Experimental results

In the laboratory, K2Pd3PtS6 (hexagonal) shows a unit cell of a = 6.97 Å, c = 20.17 Å.
In the laboratory, Sc1.9Gd0.1Mo3O12 (powder, orthorhombic Sc2Mo3O12 type) shows a unit cell of a = 13.276 Å, b = 9.556 Å, c = 9.647 Å.